{"formula": "YbAl3 (polycrystal, PECS sintered)", "source": "lab-measured", "Poisson's ratio": 0.182}
{"formula": "HgI2 (tetragonal, Hill average of single-crystal elastic constants, 293 K)", "source": "lab-measured", "Poisson's ratio": 0.328}